Laboratory data

When MgSiO3 (protoenstatite) is measured, the melting point is 1850 K.
Researchers measured Cu5Cd8 and found that its melting point is 819 K.
Researchers measured Hg0.8Cd0.2Te (F-43m, zinc-blende, solidus) and found that its melting point is 940 K.
Researchers measured Tb (cI) and found that its melting point is 1630 K.
Researchers measured NbC0.80 (Fm-3m, B1 (NaCl)) and found that its melting point is 3880 K.
When NbC0.75 is measured, the melting point is 3673 K.
Researchers measured Re2O7 and found that its melting point is 569.15 K.
Researchers measured CdSiO3 and found that its melting point is 1516 K.
When LaGe (orthorhombic) is measured, the melting point is 1625 K.
Researchers measured SiC (F-43m, 3C) and found that its melting point is 3103 K.
When BeO is measured, the melting point is 2850 K.
When B2H6 is measured, the melting point is 108 K.
When Tc is measured, the melting point is 2500 K.
Researchers measured ReSi1.75 and found that its melting point is 2213 K.
Researchers measured Yb2SiO5 and found that its melting point is 2220 K.
When Bi2Te3 is measured, the melting point is 870 K.
Researchers measured Tc (P63/mmc, hcp) and found that its melting point is 2445 K.
When P4O10 (O'-form, metastable phase) is measured, the melting point is 853 K.
When Ca3Ti2O7 is measured, the melting point is 1998 K.
Researchers measured Ca2Fe2O5 and found that its melting point is 1753 K.
Researchers measured Bi and found that its melting point is 544.2 K.
When KI is measured, the melting point is 954 K.
Researchers measured Sn (β) and found that its melting point is 508 K.
When Xe (solid, triple point, 0.816 bar) is measured, the melting point is 161.4 K.